compound, source, unit cell
ZnTe, lab-measured, a = 6.101 Å
Na2GeO3(H2O)7 (orthorhombic), lab-measured, "a = 6.52 Å, b = 17.37 Å, c = 8.44 Å"
"Ta3Mn3N (Fd-3m, eta (filled Ti2Ni type))", lab-measured, a = 11.35 Å
"LiInS2 (annealed, rose-coloured)", lab-measured, c = 6.482 Å
PbAl3(PO4)2(OH)5(H2O) (plumbogummite), lab-measured, c = 16.761 Å
"TiTe2 (P-3m1, CdI2 type)", lab-measured, a = 3.76 Å
"GdFe2 (as prepared, not degassed, possible hydrogen contamination)", lab-measured, a = 7.367 Å
"KSr4B3O9 (powder, orthorhombic Ama2)", lab-measured, "a = 11.037 Å, b = 11.986 Å, c = 6.882 Å"
In2O3 (cubic), lab-measured, a = 10.11 Å
"NH4CoF3 (Pm-3m, cubic perovskite, 298 K)", lab-measured, a = 4.129 Å
"FeSiF6(H2O)6 (P-3, above 240 K, average structure with periodic antiphase)", lab-measured, "a = 9.616 Å, c = 9.676 Å"
"LiFePO4 (powder, olivine)", lab-measured, "a = 10.333 Å, b = 6.006 Å, c = 4.703 Å"
"PuF3 (P63/mmc, LaF3 type (tysonite))", lab-measured, "a = 4.095 Å, c = 7.254 Å"
Mg3Pr, lab-measured, a = 7.38 Å
BaLaGaO4 (beta-K2SO4 related), lab-measured, "a = 10.044 Å, b = 7.271 Å, c = 5.912 Å"
"SiO2 (high-quartz, 873 K)", lab-measured, "a = 5.01 Å, c = 5.47 Å"